Values from experiment

## Ne (ccp)
Measured results
melting point: 24.5 K

## AlSb
Measured results
melting point: 1335 K

## LuCl3 (CrCl3 type)
Measured results
melting point: 1196 K

## Te (rhombohedral)
Measured results
melting point: 725 K

## Po (trigonal)
Measured results
melting point: 527 K

## Sb2S3 (orthorhombic)
Measured results
melting point: 833 K

## Hg (R-3m, A10)
Measured results
melting point: 234.1 K

## UN (Fm-3m, NaCl type)
Measured results
melting point: 3120 K

## H3PO4
Measured results
melting point: 316 K

## N2O4 (solid, triple point)
Measured results
melting point: 261.96 K

## TlI
Measured results
melting point: 713.15 K

## ZnS (P63mc, wurtzite, under inert gas pressure to prevent decomposition)
Measured results
melting point: 2103 K

## MgBr2
Measured results
melting point: 970 K

## Yb (Fm-3m, fcc)
Measured results
melting point: 1097 K

## Mg2SiO4 (forsterite)
Measured results
melting point: 2163 K

## Lu
Measured results
melting point: 1933 K

## N2 (hexagonal)
Measured results
melting point: 63.3 K

## Pt
Measured results
melting point: 2040 K

## KNO3
Measured results
melting point: 609.64 K

## CuI (α)
Measured results
melting point: 871 K

## NbC
Measured results
melting point: 3774 K

## SbCl3
Measured results
melting point: 346.55 K

## Cu2GeS3 (melting or peritectic decomposition)
Measured results
melting point: 1228 K

## Na2O (α)
Measured results
melting point: 1405.2 K

## HgLi2(PO3)4 (long-chain polyphosphate)
Measured results
melting point: 828 K

## H2 (solid, triple point, equilibrium ortho-para composition)
Measured results
melting point: 13.81 K

## LiNbO3
Measured results
melting point: 1530 K

## Th (bcc)
Measured results
melting point: 2025 K

## Tm
Measured results
melting point: 1819 K

## Nb
Measured results
melting point: 2739 K

## Fe (α)
Measured results
melting point: 1811 K

## Ga (I)
Measured results
melting point: 303.01 K